Na4Th(WO4)4 (tetragonal scheelite superstructure) | experimental | unit cell a = 11.47 Å, c = 11.86 Å
FeOCl(NH3)0.5 (powder, orthorhombic ammonia intercalate of FeOCl) | experimental | unit cell a = 7.47 Å, b = 10.37 Å, c = 6.66 Å
GaIn2PSe3 (polycrystal, cubic) | experimental | unit cell a = 5.679 Å
Na6Sn2S7 | experimental | unit cell a = 9.395 Å, b = 10.719 Å, c = 15.671 Å
DyFe10Cr2 (I4/mmm, ThMn12 type) | experimental | unit cell a = 8.419 Å, c = 4.733 Å
Ca5(SiO4)2(SO4) (orthorhombic, axis setting with a = 1018 pm) | experimental | unit cell c = 6.825 Å
Te | experimental | unit cell a = 4.445 Å, c = 5.91 Å
MoSi2 (tetragonal) | experimental | unit cell a = 3.206 Å, c = 7.848 Å
K2ZrSi2O7 (khibinskite) | experimental | unit cell a = 19.22 Å, b = 11.1 Å, c = 14.1 Å
ZnTm2S4 (olivine type) | experimental | unit cell c = 6.285 Å
ThOs2 (Fd-3m, MgCu2 type) | experimental | unit cell a = 7.704 Å
CuSi2P3 (298 K) | experimental | unit cell a = 5.25 Å
C (carbon VI, rhombohedral) | experimental | unit cell a = 9.23 Å, c = 12.24 Å
LiHoF4 (I41/a, scheelite) | experimental | unit cell a = 5.175 Å, c = 10.74 Å
La (Im-3m, bcc, high-temperature form, above 865 C) | experimental | unit cell a = 4.26 Å
Al2O3 (R-3c, α (sapphire), low-temperature limit (0 K) of empirical fit to data from 4.5 K) | experimental | unit cell a = 4.756 Å, c = 12.982 Å
Ni0.631Sn0.369 (P63/mmc, Ni3Sn2 HT, InNi2 type, composition from microprobe) | experimental | unit cell a = 4.13 Å, c = 5.204 Å
LiBF4(H2O) (orthorhombic) | experimental | unit cell a = 5.126 Å
Li2Ni2Mo3O12 | experimental | unit cell a = 10.423 Å, b = 17.525 Å, c = 5.074 Å
Tl1.7Ca0.9Ba2Cu2.3O8.1 (Tl2122, body-centered tetragonal) | experimental | unit cell a = 3.857 Å, c = 29.39 Å
Sr(Ca0.5Re0.5)O3 (orthorhombic) | experimental | unit cell a = 5.76 Å, b = 8.21 Å, c = 5.85 Å
SmBa2Cu3O7 (nominal O7) | experimental | unit cell c = 11.736 Å
Mg12Nd (β (tetragonal), precipitate in Mg alloy matrix) | experimental | unit cell c = 5.9 Å
Fe7C3 (o-Fe7C3) | experimental | unit cell a = 4.54 Å, b = 6.88 Å, c = 11.94 Å
Pb3Bi2S6 (xilingolite) | experimental | unit cell a = 13.51 Å, b = 4.09 Å, c = 20.65 Å
CdI2 (α, hexagonal) | experimental | unit cell a = 4.24 Å, c = 6.84 Å
LaNi5H0.5 (powder, hydrogen solid solution, ammonia-treated at 150 C) | experimental | unit cell a = 5.015 Å, c = 3.99 Å
PbAs2O6 (P-31m, PbSb2O6 type) | experimental | unit cell a = 4.87 Å, c = 5.49 Å
Ni49.9Mn28.6Ga21.5 (polycrystal, 7M martensite, as-prepared microwire, 263 K) | experimental | unit cell a = 4.25 Å, b = 5.53 Å
Cd4Sb3 (β, monoclinic) | experimental | unit cell a = 8.15 Å, b = 8.16 Å, c = 11.96 Å
Bi6Ti3Fe2O18 (Aurivillius, orthorhombic) | experimental | unit cell a = 5.465 Å, b = 5.454 Å, c = 49.332 Å
GaN (hexagonal cell) | experimental | unit cell a = 3.18 Å, c = 5.185 Å